Measured properties

## Ni (>99% purity)
Experimental results
thermal conductivity: 80 W/(m K)